{"formula": "Cr3Si (298 K)", "source": "lab-measured", "formation enthalpy [kcal/mol]": -30}
{"formula": "KCNO (298 K)", "source": "lab-measured", "formation enthalpy [kcal/mol]": -99.6}
{"formula": "PrO1.703 (298 K)", "source": "lab-measured", "formation enthalpy [kcal/mol]": -223.5}
{"formula": "Cd(CN)2 (298 K)", "source": "lab-measured", "formation enthalpy [kcal/mol]": 38.8}
{"formula": "Sm2O3", "source": "lab-measured", "formation enthalpy [kcal/mol]": -434}
{"formula": "WCl4 (298 K)", "source": "lab-measured", "formation enthalpy [kcal/mol]": -106}
{"formula": "GdH2 (from dissociation pressures)", "source": "lab-measured", "formation enthalpy [kcal/mol]": -46.9}
{"formula": "Ni6S5 (298 K)", "source": "lab-measured", "formation enthalpy [kcal/mol]": -105.6}
{"formula": "KBH4 (298 K)", "source": "lab-measured", "formation enthalpy [kcal/mol]": -55.5}
{"formula": "Ca2Fe5Si8O22(OH)2 (actinolite)", "source": "lab-measured", "formation enthalpy [kcal/mol]": -2515.2}
{"formula": "PuC (298 K)", "source": "lab-measured", "formation enthalpy [kcal/mol]": -12}
{"formula": "P (amorphous, red, relative to white P, 298 K)", "source": "lab-measured", "formation enthalpy [kcal/mol]": -1.8}
{"formula": "VI2 (298 K)", "source": "lab-measured", "formation enthalpy [kcal/mol]": -60.1}
{"formula": "KReO4", "source": "lab-measured", "formation enthalpy [kcal/mol]": -263}
{"formula": "BaO (298 K)", "source": "lab-measured", "formation enthalpy [kcal/mol]": -132.1}
{"formula": "Cu(IO3)2(H2O) (298 K)", "source": "lab-measured", "formation enthalpy [kcal/mol]": -165.4}
{"formula": "Mn(NH3)Br2 (298.15 K)", "source": "lab-measured", "formation enthalpy [kcal/mol]": -123.7}
{"formula": "Li2S", "source": "lab-measured", "formation enthalpy [kcal/mol]": -112}
{"formula": "NaNO2 (298 K)", "source": "lab-measured", "formation enthalpy [kcal/mol]": -86.6}
{"formula": "RbBr (298 K)", "source": "lab-measured", "formation enthalpy [kcal/mol]": -95.9}
{"formula": "MoOCl2 (298 K)", "source": "lab-measured", "formation enthalpy [kcal/mol]": -126}
{"formula": "Mg2Ni (hexagonal, 298 K)", "source": "lab-measured", "formation enthalpy [kcal/mol]": -12.4}
{"formula": "Mn(NH3)6Cl2 (298 K)", "source": "lab-measured", "formation enthalpy [kcal/mol]": -267.8}
{"formula": "MnF2 (298 K)", "source": "lab-measured", "formation enthalpy [kcal/mol]": -189}
{"formula": "Al2O3 (γ, 298 K)", "source": "lab-measured", "formation enthalpy [kcal/mol]": -384.84}
{"formula": "FeCl2", "source": "lab-measured", "formation enthalpy [kcal/mol]": -82.05}
{"formula": "NiO (NaCl type, 298 K)", "source": "lab-measured", "formation enthalpy [kcal/mol]": -58.4}
{"formula": "Ni3Si2 (298 K)", "source": "lab-measured", "formation enthalpy [kcal/mol]": -55.5}
{"formula": "RbF (298 K)", "source": "lab-measured", "formation enthalpy [kcal/mol]": -133.1}
{"formula": "AuSn4 (298.15 K)", "source": "lab-measured", "formation enthalpy [kcal/mol]": -9.25}
{"formula": "RbBO2 (298 K)", "source": "lab-measured", "formation enthalpy [kcal/mol]": -232}
{"formula": "B2O3 (amorphous, glass, 298 K)", "source": "lab-measured", "formation enthalpy [kcal/mol]": -297.6}